Experimental results

- AgHgSI (high-temperature modification, orthorhombic, X-ray density): density (measured) 6.7 g/cm³
- Ca3Si(OH)6(CO3)(SO4)(H2O)12 (P63, thaumasite, calculated from unit cell): density (measured) 1.916 g/cm³
- BaTiO3 (theoretical (fully dense) density): density (measured) 6.017 g/cm³
- CaAl2(CO3)2(OH)4(H2O)2 (alumohydrocalcite): density (measured) 2.231 g/cm³
- BN (F-43m, zincblende, theoretical (X-ray) density): density (measured) 3.48 g/cm³
- Cs1.33Ga1.33Ti6.67O16 (ceramic, hollandite, X-ray density, nominal composition): density (measured) 4.664 g/cm³
- Fe80B20 (amorphous, metallic glass): density (measured) 7.4 g/cm³
- SrCl2 (cubic, listed as specific gravity): density (measured) 3.052 g/cm³
- Na21MgCl3(SO4)10 (d'ansite): density (measured) 2.59 g/cm³
- CoSi: density (measured) 6.582 g/cm³
- K2MnV4O12 (P21/c, ronneburgite, calculated from X-ray cell): density (measured) 2.85 g/cm³
- Nd4S7: density (measured) 5.29 g/cm³
- TiCl4 (monoclinic, 194 K): density (measured) 2.06 g/cm³
- SiO2 (amorphous, fused quartz fiber): density (measured) 2.2 g/cm³
- Se (410 K): density (measured) 4.739 g/cm³
- Ca0.97Na0.03FFeAs (P4/nmm, ZrCuSiAs type): density (measured) 4.87 g/cm³